Measured properties

MoS2 (few-layer, n-type, at flatband voltage, approximate, with Ti) was studied experimentally, and its Schottky barrier for electrons equals 50 meV.
As measured, GaN (film, n-type, annealed at 230 C, average of over 10 samples, with Ti) is found to have a Schottky barrier for electrons of 447 meV.
As measured, MoS2 (multilayer flake transistor contacts, n-type, with Ti) is found to have a Schottky barrier for electrons of 50 meV.
Si ((100) face, interface modified by sulfur implantation after silicidation and drive-in anneal; small Pt addition to NiSi, with NiSi) was studied experimentally, and its Schottky barrier for electrons equals 3.4 meV.
GaAs ((110) face, 1e+17 carriers per cm³, n-type, metal deposited as clusters on Xe buffer layer, about 35 A coverage, approximate metal-independent value, with Ti) was studied experimentally, and its Schottky barrier for electrons equals 320 meV.
WSe2 (monolayer, flat-band, approximate, back-gated transistor contact, with Ni) was studied experimentally, and its Schottky barrier for electrons equals 70 meV.
MoS2 (effective barrier at flat band, Re-doped n-type MoS2 FET contact, with Ni) was studied experimentally, and its Schottky barrier for electrons equals 18 meV.